composition, source, cohesive energy [eV per atom]
"BeO (hexagonal, 0 K)", measured, 6
Ti (heat of condensation), measured, 4.9
"Be (tabulated as surface binding energy, taken equal to cohesive energy)", measured, 3.3
Ta (0 K), measured, 8.1
"Cl2 (solid, at the melting point, 172 K)", measured, 1.4
BaF2, measured, 5.3
K (heat of sublimation), measured, 0.93
"W (sublimation heat at 300 K, 300 K)", measured, 8.8